Researchers measured TiO2 (film, Ti 2p main peak maximum (2p3/2), laser-grown surface oxide on Ti, for Ti) and found that its core-level binding energy is 458.6 eV. Researchers measured Tl2Ba2CuO6 (4f7/2, scraped in vacuum, for Tl) and found that its core-level binding energy is 118.2 eV. When Rh (3s, for Rh) is measured, the core-level binding energy is 627.4 eV. Researchers measured LaMnO3 (2p1/2, Mn3+ component, for Mn) and found that its core-level binding energy is 652.9 eV. Researchers measured Cu2O (film, Cu 2p3/2, surface layer on Cu, for Cu) and found that its core-level binding energy is 932.7 eV. When NdBa0.5Sr0.5Co1.8Cu0.2O5 (P4/mmm, tetragonal double perovskite, 2p3/2, Co4+ component, oxygen content 5+delta, for Co) is measured, the core-level binding energy is 780.1 eV. Researchers measured C (film, C60 fullerene, C 1s, C-C component, thick film measured in situ, for C) and found that its core-level binding energy is 284.7 eV. When Sb (3p1/2, for Sb) is measured, the core-level binding energy is 812.6 eV. When ZrO2 (Fm-3m, cubic, 3d5/2, nanocrystalline sample, for Zr) is measured, the core-level binding energy is 182.7 eV. When CuSbS2 (chalcostibite, 3d5/2, thermally treated sample, after surface cleaning, for Sb) is measured, the core-level binding energy is 529.19 eV. Researchers measured KNO3 (1s, C 1s = 285.0 eV reference, for O) and found that its core-level binding energy is 532.8 eV. When CuInSe2 (I-42d, chalcopyrite, 4d3/2, relative to valence band maximum, for In, 298 K) is measured, the core-level binding energy is 18.2 eV.